{"formula": "Pu0.4Zr0.6 (εβ, intrinsic diffusion in a concentration gradient, for Pu, 973 to 1173 K)", "source": "measured", "diffusion prefactor D0 [cm²/s]": 0.001}
{"formula": "BeO (tritium as diffusing species, for H, 573 to 1473 K)", "source": "measured", "diffusion prefactor D0 [cm²/s]": 1.3e-06}
{"formula": "TaC (for W, 2403 to 2573 K)", "source": "measured", "diffusion prefactor D0 [cm²/s]": 19}
{"formula": "Si (Fd-3m, diamond cubic, for Si)", "source": "measured", "diffusion prefactor D0 [cm²/s]": 20}
{"formula": "Fe (γ, for C, 1173 to 1323 K)", "source": "measured", "diffusion prefactor D0 [cm²/s]": 0.051}